Measured properties

Measurements on Zn2(AsO4)(OH) (adamite, natural, Thasos) yield a unit cell of a = 8.34 Å, b = 8.56 Å, c = 6.09 Å.
Measurements on ScPO4(H2O)2 (kolbeckite) yield a unit cell of a = 5.418 Å, b = 10.25 Å, c = 8.893 Å.
By experiment, one obtains for TiC0.76 (Fm-3m, B1 (rock-salt type), disordered vacancies) a unit cell of a = 4.33 Å.
By experiment, one obtains for C33AlBr3 (stage 4 graphite intercalation compound, c-axis identity period (layer repeat)) a unit cell of c = 20.1 Å.
Measurements on Ag1.2Hg0.8 (paraschachnerite) yield a unit cell of a = 2.961 Å, b = 5.13 Å, c = 4.83 Å.
Measurements on RbCa2NaNb4O13 (P4/mmm, Dion-Jacobson) yield a unit cell of a = 3.873 Å, c = 18.912 Å.
By experiment, one obtains for GeSe0.65Te0.35 (hexagonal, 296 K) a unit cell of a = 3.834 Å, c = 15.73 Å.
Measurements on Ba2SnTe5 (orthorhombic) yield a unit cell of a = 6.825 Å, b = 24.476 Å, c = 6.889 Å.
By experiment, one obtains for Pt2Y (Fd-3m, C15) a unit cell of a = 7.59 Å.
Measurements on Ca2Mn2Fe2(PO4)4(OH)2(H2O)8 (wilhelmvierlingite) yield a unit cell of a = 14.8 Å, b = 18.5 Å, c = 7.31 Å.
By experiment, one obtains for Cr2O3 (R-3c, corundum, 298 K) a unit cell of c = 13.599 Å.
Measurements on CsCaF3 (perovskite-type) yield a unit cell of a = 4.522 Å.
By experiment, one obtains for Cs3CoCl5 (I4/mcm) a unit cell of a = 9.232 Å, c = 14.554 Å.
Measurements on TaS2 (trigonal prismatic coordination) yield a unit cell of a = 3.315 Å.
Measurements on BaSr2Tm6O12 (P63/m, hexagonal) yield a unit cell of a = 10.215 Å, c = 3.376 Å.
Measurements on Y3Fe5O11F (Ia-3d, garnet) yield a unit cell of a = 12.36 Å.
Measurements on TiC0.8 yield a unit cell of a = 4.325 Å.
Measurements on YTa0.95Nb0.05O4 (powder, M' (monoclinic), Eu-activated phosphor, Li2SO4 flux) yield a unit cell of a = 5.304 Å, b = 5.454 Å, c = 5.116 Å.
Measurements on Ta5Ge3 (P63/mcm, D8_8) yield a unit cell of a = 7.58 Å, c = 5.23 Å.
By experiment, one obtains for WSi2 (tetragonal) a unit cell of a = 3.213 Å.
Measurements on GaFeO3 (powder, orthorhombic) yield a unit cell of a = 8.736 Å, b = 9.387 Å, c = 5.074 Å.
By experiment, one obtains for K2Mg(SO4)2(H2O)4 (leonite) a unit cell of a = 11.78 Å, b = 9.52 Å, c = 9.88 Å.
Measurements on Ni2B (I4/mcm, CuAl2 type (C16)) yield a unit cell of a = 4.99 Å, c = 4.245 Å.
By experiment, one obtains for Li10Ge0.7Sn0.3P2S12 a unit cell of a = 8.73 Å, c = 12.659 Å.
Measurements on ZrO2 (Fm-3m, cubic fluorite, value depends on stabiliser content) yield a unit cell of a = 5.12 Å.
By experiment, one obtains for Zr6Co16Ge7 (Fm-3m, Mg6Cu16Si7 type) a unit cell of a = 11.628 Å.
Measurements on Ba2Al2Si10O4N14 (orthorhombic) yield a unit cell of a = 8.23 Å, b = 9.655 Å, c = 4.909 Å.
Measurements on NpBe13 (cubic) yield a unit cell of a = 10.266 Å.
By experiment, one obtains for ZrC (cF8) a unit cell of a = 4.69 Å.
Measurements on NbCl4 (monoclinic) yield a unit cell of a = 12.32 Å, b = 6.82 Å, c = 8.21 Å.
Measurements on KTlF4 (P31) yield a unit cell of a = 8.025 Å, c = 10.16 Å.
By experiment, one obtains for V6O11 (triclinic, P-1 cell, 298 K) a unit cell of a = 5.448 Å, b = 6.998 Å, c = 30.063 Å.